Measured properties

When Eu2(OH)4SO4(H2O)2 (powder) is measured, the monoclinic angle β is 90 °.
Researchers measured Ca2.4Sr0.6Co4O9 (powder, misfit-layered cobaltite, oxygen content 9+delta) and found that its monoclinic angle β is 98 °.
Researchers measured NaAl(AsO4)F (durangite, monoclinic, first of two samples) and found that its monoclinic angle β is 115 °.
Researchers measured Tb0.95Y0.05Co3B2 (6.5 K) and found that its monoclinic angle β is 90 °.
Researchers measured As2Se3 (monoclinic) and found that its monoclinic angle β is 90 °.
Researchers measured Ca10(Si2O7)2(SiO4)(OH)2Cl2 (rustumite) and found that its monoclinic angle β is 104 °.
When Ga8Sb7Te8Cl29 (monoclinic, 123 K) is measured, the monoclinic angle β is 115 °.
Researchers measured Na3VF6 (powder, cryolite) and found that its monoclinic angle β is 90 °.